Values from experiment

compound	unit cell (experimental)
As (rhombohedral)	a = 3.76 Å, c = 10.548 Å
Rh0.894Mo0.106 (Fm-3m, fcc, annealed at 1800 C)	a = 3.814 Å
Cd3Al2(SiO4)3 (Ia-3d, garnet)	a = 11.82 Å
Zn6Mg3Sm (Z-phase, hexagonal, measured composition Zn64.9Mg28.4Sm6.7)	a = 14.619 Å, c = 8.708 Å
CdSnSCl2 (orthorhombic)	a = 4.014 Å, b = 12.996 Å, c = 9.471 Å
NiCo2O4 (Fd-3m, spinel)	a = 8.098 Å
LiBr (rock salt)	a = 5.501 Å
Ag10Pb4(Sb17Bi9)S48 (oscarkempffite, orthorhombic)	a = 13.199 Å, b = 19.332 Å, c = 8.294 Å